Experiments find that CaO (nonporous, 1073 K) has a thermal conductivity of 7.99 W/(m K). Experiment gives Re (polycrystal, 1000 K) a thermal conductivity of 45 W/(m K). Experiments find that SiO2 (quartz, typical value, 283 to 293 K) has a thermal conductivity of 8.8 W/(m K). Experiment gives Cu a thermal conductivity of 368.7 W/(m K). Experiments find that CaMg(CO3)2 (R-3, dolomite, along c, 298 K) has a thermal conductivity of 4.3 W/(m K). Experiment gives NdS (cubic) a thermal conductivity of 19.2 W/(m K). Experiments find that Ni (technical purity, 99.4%, 873 K) has a thermal conductivity of 57.7 W/(m K). Experiments find that Al2O3 (ceramic, 773 K) has a thermal conductivity of 12 W/(m K).